{"formula": "Y2Fe17 (P63/mmc, Th2Ni17 type, 18f-equivalent site, for Fe, 85 K)", "source": "measured", "hyperfine field [kOe]": 284}
{"formula": "Mn2Sn (approximate, field sign positive, for Sn)", "source": "measured", "hyperfine field [kOe]": 200}
{"formula": "NiFe0.5Cr1.5O4 (polycrystal, spinel, octahedral B site, average field, quenched, for Ni)", "source": "measured", "hyperfine field [kOe]": 48}
{"formula": "Fe0.918C0.082 (martensite, Fe without near C neighbours, for Fe, 77 K)", "source": "measured", "hyperfine field [kOe]": 353}
{"formula": "Ho (165Ho nucleus, total field, for Ho)", "source": "measured", "hyperfine field [kOe]": 7380}
{"formula": "Er6Fe23H21 (average effective field at 166Er, for Er, 4.2 K)", "source": "measured", "hyperfine field [kOe]": 7462}
{"formula": "Yb6Fe23 (Fm-3m, Th6Mn23 type, d site, for Fe, 4.2 K)", "source": "measured", "hyperfine field [kOe]": 272}
{"formula": "NH4Fe(SO4)2(H2O)12 (for Fe)", "source": "measured", "hyperfine field [kOe]": 584}
{"formula": "Sm3Fe5O12 (octahedral site, for Fe, 303 K)", "source": "measured", "hyperfine field [kOe]": 494}
{"formula": "Th2Fe17N2.6 (weighted average over sites, for Fe, 85 K)", "source": "measured", "hyperfine field [kOe]": 337}
{"formula": "FeF2 (for Fe)", "source": "measured", "hyperfine field [kOe]": 340}
{"formula": "(Fe0.77Al0.23)2O3 (for Fe, 298 K)", "source": "measured", "hyperfine field [kOe]": 495}
{"formula": "Fe3.6Ni0.4N (face-centred B site, for Fe)", "source": "measured", "hyperfine field [kOe]": 220}
{"formula": "Pd2MnSb0.9Sn0.1 (low-field pattern of two-pattern fit, area fraction 0.29, for Sb, 100 K)", "source": "measured", "hyperfine field [kOe]": 336}
{"formula": "Co2TiSn (Sn site, for Sn, 77 K)", "source": "measured", "hyperfine field [kOe]": 76}
{"formula": "Fe (bulk iron, for Fe, 4.2 K)", "source": "measured", "hyperfine field [kOe]": 340}